{"formula": "SrO (Fm-3m, NaCl structure)", "source": "lab-measured", "Grüneisen parameter": 1.7}
{"formula": "Pb (from thermal expansion data, 298 K)", "source": "lab-measured", "Grüneisen parameter": 2.7}
{"formula": "Bi (from cV/beta extrapolated to 0 K)", "source": "lab-measured", "Grüneisen parameter": 1.1}
{"formula": "Mg (hexagonal, anisotropic component, strain perpendicular to c, in the basal plane, 283 K)", "source": "lab-measured", "Grüneisen parameter": 1.5}